Measured properties

ThO2 (sample density 568.7 lbm/ft3, 300 K) by measurement -> thermal conductivity 13 W/(m K)
Ag6In4.4Sb61Te28.6 (amorphous, film) by measurement -> thermal conductivity 0.3 W/(m K)
VN (Fm-3m, NaCl type) by measurement -> thermal conductivity 14 W/(m K)
CeB6 (ceramic, lattice part, Wiedemann-Franz electronic part subtracted, hot-pressed sample, 298 K) by measurement -> thermal conductivity 11 W/(m K)